Q: What unit cell has been measured for NaSbF6 (Pa-3)?
A: a = 8.2 Å.

Q: What unit cell has been measured for LiCoPO4 (Pn21a)?
A: a = 10.023 Å, b = 6.724 Å, c = 4.963 Å.

Q: What unit cell has been measured for Fe (Im-3m, δ (bcc, A2), 1671 K)?
A: a = 2.926 Å.

Task: give the experimental result for Ni49.2Mn29.6Ga21.9 (NM martensite, tetragonal, cubic-derived axes).
Answer: unit cell a = 5.55 Å, c = 6.61 Å

Q: What unit cell has been measured for Pu (I4/mmm, δ′, body-centred tetragonal)?
A: a = 3.326 Å, c = 4.463 Å.

Q: What unit cell has been measured for Er2O2SO4 (powder, orthorhombic)?
A: b = 3.999 Å.

Task: give the experimental result for RbO2 (I4/mmm, CaC2 type).
Answer: unit cell c = 7.04 Å

Task: give the experimental result for Sn1.32S (film, herzenbergite, orthorhombic, Pbnm setting; film heated at 200 C, Sn/S by EDX).
Answer: unit cell a = 4.324 Å, b = 11.237 Å, c = 3.98 Å

Task: give the experimental result for CeCO3F (P-62c, bastnäsite, natural mineral, mixed rare earths).
Answer: unit cell c = 9.762 Å

Q: What unit cell has been measured for NaNO2 (ferroelectric, orthorhombic Im2m, 298 K)?
A: a = 3.568 Å, b = 5.576 Å, c = 5.392 Å.

Task: give the experimental result for CoNi2(BO3)2 (powder, kotoite type).
Answer: unit cell a = 5.419 Å, b = 8.352 Å, c = 4.478 Å

Task: give the experimental result for VO2 (P42/mnm, R).
Answer: unit cell a = 4.55 Å, c = 2.86 Å

Task: give the experimental result for ErBa2Cu3O7 (nominal O7).
Answer: unit cell a = 3.815 Å

Q: What unit cell has been measured for Er2Ti2O7 (Fd-3m, pyrochlore)?
A: a = 10.076 Å.

Q: What unit cell has been measured for Ti8O15 (polycrystal, triclinic Magneli phase, triclinic, alpha 66.54, beta 57.15, gamma 108.50 deg; phase in carbon-containing composite)?
A: a = 5.529 Å, b = 7.135 Å, c = 44.09 Å.

Task: give the experimental result for Cu5.5FeS6.5 (idaite, hexagonal).
Answer: unit cell a = 3.77 Å, c = 11.18 Å